Reported measurements

## PtV3
Experimental results
superconducting temperature: 2.83 K

## Bi2Sr2CuO6 (orthorhombic, unspecified oxygen excess)
Experimental results
superconducting temperature: 8.5 K

## NbN (Fm-3m, rock-salt)
Experimental results
superconducting temperature: 16 K

## Hg0.9W0.1Ba2CaCu2O6.2 (1212, midpoint, as-synthesised)
Experimental results
superconducting temperature: 112 K